Researchers measured MgO (for Ni, 1273 to 2123 K) and found that its activation energy of diffusion is 2.01 eV.
When GaAs (for Li, 523 to 773 K) is measured, the activation energy of diffusion is 0.98 eV.
When LiNbO3 (for Co) is measured, the activation energy of diffusion is 1.34 eV.
When Ta (for N, 463 to 623 K) is measured, the activation energy of diffusion is 1.64 eV.
Researchers measured Si (low dopant concentration, below 1e18 cm-3, for As) and found that its activation energy of diffusion is 4.1 eV.
When Ta (dilute limit, below 250 K, for H) is measured, the activation energy of diffusion is 0.042 eV.
When Zr2NiH4.8 (from jump rate, higher-energy of two processes, for H) is measured, the activation energy of diffusion is 0.38 eV.
When GaAs (for Mn, 700 to 1250 K) is measured, the activation energy of diffusion is 2.49 eV.